By experiment, one obtains for Pt (calorimetric) a Debye temperature of 221 K.

Measurements on LiCl (Fm-3m, NaCl structure, low-temperature limit, elastic, 0 K) yield a Debye temperature of 429 K.

Measurements on Mg (P63/mmc, hcp) yield a Debye temperature of 400 K.

Measurements on K (Im-3m, bcc, from zero-point energy of measured phonon spectrum, not from specific heat, 9 K) yield a Debye temperature of 100 K.

By experiment, one obtains for KMgF3 (Pm-3m, cubic perovskite, from room-temperature elastic constants, Hill average, elastic, 293 K) a Debye temperature of 556.5 K.

Measurements on Pb (fit of heat capacity over whole temperature range, calorimetric) yield a Debye temperature of 88 K.

Measurements on KMgF3 (Pm-3m, perovskite, from Hill average velocities, elastic, 293 K) yield a Debye temperature of 556.5 K.

Measurements on Bi (fitted to heat capacity near half the Dulong-Petit value, calorimetric) yield a Debye temperature of 120 K.